SmFe11TiN0.8 (I4/mmm, ThMn12 type) by measurement -> unit cell a = 8.64 Å, c = 4.84 Å
Ti0.9Os0.1 (Im-3m, bcc) by measurement -> unit cell a = 3.24 Å
Zr (P6/mmm, ω, high-pressure phase retained at atmospheric pressure, 298 K) by measurement -> unit cell a = 5.04 Å, c = 3.11 Å
Al2Be3Si6O18 (P6/mcc, beryl) by measurement -> unit cell a = 9.23 Å, c = 9.19 Å
Li1.06Ni0.5Co0.2Mn0.3O2 (R-3m, powder) by measurement -> unit cell a = 2.87 Å, c = 14.24 Å
Rb0.4Zn0.4Co1.6F6 (hexagonal tungsten bronze, orthorhombic deformation) by measurement -> unit cell a = 7.29 Å, b = 12.6 Å, c = 7.42 Å
EuMo6S8 (R-3, rhombohedral, hexagonal axes) by measurement -> unit cell a = 9.18 Å
Ag8GeTe6 (γ, cubic) by measurement -> unit cell a = 11.57 Å
LiFeAs (P4/nmm, tetragonal) by measurement -> unit cell a = 3.77 Å, c = 6.36 Å
Ca3Al2Si3O12 (tetragonal) by measurement -> unit cell a = 9.94 Å, c = 7.33 Å
Hf (β, cubic, high-temperature phase) by measurement -> unit cell a = 3.62 Å
GaN (film, hexagonal 2H, 1 um MBE film on Ge(001), heavily n-type from Ge in-diffusion) by measurement -> unit cell c = 5.17 Å
(NH4)5P3O10(H2O)2 by measurement -> unit cell a = 16.64 Å, b = 6.72 Å, c = 13.64 Å
Zn2(AsO4)(OH) (adamite) by measurement -> unit cell a = 8.32 Å, b = 8.53 Å, c = 6.05 Å
Se (β-cubic) by measurement -> unit cell a = 5.75 Å
Ca3TiNi(GeO4)3 (Ia-3d, garnet) by measurement -> unit cell a = 12.34 Å